Measured properties

Experiments find that Y2SiO5 (monoclinic, middle principal value) has a refractive index of 1.8. Experiments find that Mg5(OH)2(H2O)4Si8O20(H2O)4 (C2/m, at 589 nm, palygorskite, middle principal value) has a refractive index of 1.5. Experiments find that Re (at 436 nm, abraded surface) has a refractive index of 2.6. Experiment gives Ca10(PO4)6(OH)2 (P63/m, at 589 nm, hydroxyapatite, in the basal plane) a refractive index of 1.7. Experiments find that SiO2 (amorphous, at 336845 nm, fused silica, at 890 GHz) has a refractive index of 1.9. Experiment gives AgFe3(SO4)2(OH)6 (R3m, at 589 nm, argentojarosite, along c) a refractive index of 1.8. Experiments find that NaNO3 (at 589 nm, soda niter, in the basal plane) has a refractive index of 1.6. Experiments find that Mg2Al4Si5O18 (at 589 nm, cordierite, middle principal value) has a refractive index of 1.6.